Experimental results

formula & method & resistivity [μΩ cm] \\
\hline
TiC (cubic) & experiment & 68 \\
Pb (commercial purity, chemical lead, 298 K) & experiment & 21 \\
ZrN0.97 (300 K) & experiment & 18 \\
Al (film, 400 nm epitaxial film on Si, ionized cluster beam) & experiment & 2.7 \\
Fe0.156Ni0.844 (293 K) & experiment & 14 \\
Cu0.626Pd0.374 (50 wt% Cu, 100 K) & experiment & 26 \\
Cu & experiment & 1.7 \\
TiN (Fm-3m, NaCl type) & experiment & 22 \\
Fe0.737Si0.164Al0.099 (9.5 wt% Si, 5.5 wt% Al, Sendust) & experiment & 80 \\
Sc (P63/mmc, α, close-packed hexagonal, along a, 298 K) & experiment & 71 \\
MoSi2 (tetragonal) & experiment & 29 \\
Fe (573 K) & experiment & 32 \\
Dy (273 K) & experiment & 93 \\
W (3400 K) & experiment & 112 \\
Re (2573 K) & experiment & 109 \\
Nb (150 K) & experiment & 6.9 \\
Bi2Sr2CaCu2O8.27 (Bi2212, normal state, sample with Tc 84 K, along a, 300 K) & experiment & 300 \\
Au (fcc) & experiment & 2.4 \\
Nb (Im-3m, bcc, 373 K) & experiment & 19 \\
VC0.83 (porous sample, corrected for porosity, 298 K) & experiment & 30 \\
Cu3Au (atomically disordered, 293 K) & experiment & 11 \\
Ti0.806Mo0.194 (bcc, metastable, annealed 1200 C and quenched, 78 K) & experiment & 112 \\
Rb (Im-3m, bcc) & experiment & 11 \\
Cu (293 K) & experiment & 1.7 \\